Values from experiment

ThSe2 (PbCl2 type) | experimental | unit cell a = 9.064 Å, b = 7.61 Å, c = 4.42 Å
Mg(OH)2 (P-3m1, CdI2 type (C6)) | experimental | unit cell a = 3.12 Å, c = 4.73 Å
GaSe (P63/mmc, β (GaS type), β assignment uncertain) | experimental | unit cell c = 16.02 Å
CaMn3V4O12 (Im-3, cubic AA'3B4O12-type perovskite) | experimental | unit cell a = 7.407 Å
Li2PtSn (cubic) | experimental | unit cell a = 6.27 Å
TiH2 (face-centred tetragonal, low-temperature form) | experimental | unit cell a = 4.528 Å, c = 4.279 Å
Ba4Ge2Sb2Te10 (monoclinic) | experimental | unit cell a = 13.984 Å, b = 13.472 Å, c = 13.569 Å
(SmS)1.19TaS2 (misfit layer, common to both subcells) | experimental | unit cell a = 5.65 Å
HgBa2CuO4 (P4/mmm) | experimental | unit cell a = 3.885 Å, c = 9.526 Å
KGd(WO4)2 (monoclinic) | experimental | unit cell a = 8.1 Å, b = 10.35 Å, c = 7.55 Å
TlBa1.2La0.8CuO5 (P4/mmm) | experimental | unit cell a = 3.848 Å, c = 9.091 Å
In (face-centered tetragonal) | experimental | unit cell a = 4.583 Å, c = 4.936 Å
ZrC0.97 (Fm-3m, B1) | experimental | unit cell a = 4.698 Å
Al(OH)3 (bayerite, monoclinic cell) | experimental | unit cell a = 5.06 Å, b = 8.67 Å, c = 4.71 Å
NpBr3 (β, PuBr3 type) | experimental | unit cell a = 12.66 Å, b = 4.12 Å, c = 9.16 Å
HgBa2CaCu2O6 (P4/mmm, Hg-1212, nominal formula, 6% occupied extra oxygen site) | experimental | unit cell a = 3.85 Å, c = 12.75 Å
TiN | experimental | unit cell a = 4.249 Å
Ni(OH)1.5Cl0.5 (CdI2 type) | experimental | unit cell c = 5.51 Å
AlAs (F-43m, zincblende) | experimental | unit cell a = 5.663 Å
Nd6Ge2.5S14 (hexagonal) | experimental | unit cell a = 10.05 Å, c = 5.82 Å
Fe0.428Ni0.572 (powder, 1937 angstrom scale, probably kX units, 288 K) | experimental | unit cell a = 3.569 Å
SrAl3(PO4)2(OH)5(H2O) (goyazite) | experimental | unit cell a = 7.021 Å, c = 16.505 Å
Sr5Ta4O15 (P-3m1, Ba5Ta4O15 type) | experimental | unit cell a = 5.67 Å, c = 11.42 Å
Tl4SnTe3 (tetragonal) | experimental | unit cell a = 8.813 Å